Reported measurements

Experiment gives Bi (I, to Bi II, on up-stroke) a transition pressure of 25 kbar. Experiment gives NaCl (Fm-3m, B1 (NaCl type), to B2 (CsCl type), under shock compression, along [111], 1125 K) a transition pressure of 231 kbar. Experiments find that CaCO3 (P21/c, calcite II, to calcite III, below 200 C) has a transition pressure of 22 kbar. Experiment gives Fe (bcc, to hcp, 298 K) a transition pressure of 130 kbar. Experiments find that ReO3 (Pm-3m, cubic, A-site-empty perovskite type, to 2a x 2a x 2a supercell with rotated ReO6 octahedra, continuous) has a transition pressure of 5 kbar. Experiments find that TlI (Pm-3m, CsCl type, to orthorhombic structure, decreasing pressure, hysteresis, 298 K) has a transition pressure of 1.1 kbar. Experiments find that InSb (diamond-type (D), to white-tin type, 298 K) has a transition pressure of 22 kbar. Experiment gives Tl (P63/mmc, hcp, to unspecified high-pressure form, 298 K) a transition pressure of 37 kbar. Experiment gives Sm0.8Pr0.2S0.8Se0.2 (polycrystal, NaCl type, semiconducting, to metallic phase, discontinuous, 300 K) a transition pressure of 8.4 kbar. Experiment gives SmS (Fm-3m, rocksalt, to metallic rocksalt phase, 298 K) a transition pressure of 6.5 kbar. Experiments find that SmS (semiconducting, to metallic intermediate-valence phase) has a transition pressure of 6.5 kbar. Experiments find that Si (shock stress, first transition, along [110]) has a transition pressure of 103 kbar. Experiment gives PbSe (first transition, to intermediate high-pressure phase) a transition pressure of 43 kbar. Experiment gives MnGeO3 (pyroxene, to ilmenite structure, approximate, 973 K) a transition pressure of 28 kbar. Experiment gives K2Cr2O7 (IV, to V, 373 K) a transition pressure of 85.6 kbar. Experiments find that GeTe (R3m, rhombohedral, to cubic NaCl structure, 298 K) has a transition pressure of 35 kbar.